Values from experiment

[measured] Na (standard enthalpy of atomisation, 298 K): cohesive energy = 108 kJ/mol
[measured] K (enthalpy of atomisation at 298 K, 298 K): cohesive energy = 89.24 kJ/mol
[measured] Li (standard atomisation enthalpy, 298 K): cohesive energy = 161 kJ/mol
[measured] Ge (enthalpy of atomization at 298 K, 298 K): cohesive energy = 376.6 kJ/mol
[measured] Bi (enthalpy of atomisation at 298 K, from standard state, 298 K): cohesive energy = 209.6 kJ/mol
[measured] Sc (enthalpy of atomisation): cohesive energy = 378 kJ/mol
[measured] Ni (heat of sublimation): cohesive energy = 424.1 kJ/mol
[measured] C (Fd-3m, diamond): cohesive energy = 707.73 kJ/mol
[measured] Ca (standard sublimation enthalpy, 298 K): cohesive energy = 177.8 kJ/mol
[measured] Cu (standard sublimation enthalpy, 298 K): cohesive energy = 337.4 kJ/mol
[measured] Xe (solid): cohesive energy = 16.03 kJ/mol
[measured] Hf (hexagonal, standard enthalpy of atomization at 298 K, 298 K): cohesive energy = 619.2 kJ/mol